Reported measurements

formula, source, density [g/cm³]
PbO (orthorhombic), measured, 9.642